Measured properties

compound, source, core-level binding energy [eV]
"GdFeO3 (powder, orthorhombic perovskite, 2p3/2, for Fe)", experimental, 710.1
"Al (2p, clean metal surface, for Al)", experimental, 72.4
"WO3 (1s, C 1s = 285.0 eV reference, for O)", experimental, 530.7
"Y0.90Ca0.10MnO3 (2p3/2, C 1s at 284.8 eV, for Ca)", experimental, 347.3